Reported measurements

In the laboratory, MgO (ceramic, dense, fine-grained) shows a Poisson's ratio of 0.23.